Experimental results

CaTiO3 (at 590 nm, perovskite, greatest principal value) | lab-measured | refractive index 2.38